Experimental results

GaP (at 775 nm) was studied experimentally, and its refractive index equals 3.209. KClO4 (at 589 nm, least principal value, 298 K) was studied experimentally, and its refractive index equals 1.4731.